Values from experiment

- KCl (2+ ground state, optical photoionization threshold, approximate, for Eu, 298 K): defect level below the conduction band (experimental) 5 eV
- Si (electron trap, neutron-irradiated float-zone, present after 450-525 C anneal, for vacancy complex): defect level below the conduction band (experimental) 0.4 eV
- InP (second acceptor, isolated substitutional, for Ni): defect level below the conduction band (experimental) 0.27 eV
- GaP (isoelectronic electron trap, adjacent Zn on Ga and O on P sites, for Zn-O complex): defect level below the conduction band (experimental) 0.3 eV
- InP (second acceptor, substitutional, for Ni): defect level below the conduction band (experimental) 0.27 eV
- GaAs (F-43m, zincblende, donor, for S): defect level below the conduction band (experimental) 0.00589 eV
- Si (acceptor, thermal emission energy, for vacancy-oxygen pair (A-center)): defect level below the conduction band (experimental) 0.18 eV
- GaN (acceptor-like trap, approximate, for Fe): defect level below the conduction band (experimental) 0.5 eV